Values from experiment

Experiments find that Ge (300 K) has a zone-centre LO phonon of 301 cm⁻¹. Experiments find that C (Fd-3m, diamond, degenerate with TO) has a zone-centre LO phonon of 1330 cm⁻¹. Experiment gives AgBr a zone-centre LO phonon of 138 cm⁻¹. Experiment gives CdSe (P63mc, wurtzite, average of A1 and E1, unpolarised light, 300 K) a zone-centre LO phonon of 209 cm⁻¹. Experiment gives RbCl (at 77 or 295 K) a zone-centre LO phonon of 171 cm⁻¹. Experiment gives CdF2 (Fm-3m, fluorite) a zone-centre LO phonon of 394 cm⁻¹. Experiments find that SrO (cubic) has a zone-centre LO phonon of 487 cm⁻¹. Experiment gives KI (at 5 K or lower, 5 K) a zone-centre LO phonon of 143 cm⁻¹.